Values from experiment

[experimental] ErRh4B4 (CeCo4B4 type): magnetic order = ferromagnetic
[experimental] Cu2MnIn (Heusler): magnetic order = ferromagnetic
[experimental] Ba2CoGe2O7 (P-421m, two-sublattice, easy-plane, canted in magnetic field): magnetic order = antiferromagnetic
[experimental] Mn3GaN (antiperovskite, noncollinear): magnetic order = antiferromagnetic